Bandgap
- Rh₂O₃ (I): 1.4 eV
- LaRhSn: 0 eV